Forbidden gap
- rubidium calcium fluoride (RbCaF₃): 10.9 eV
- RbHgSbSe₃: 1.75 eV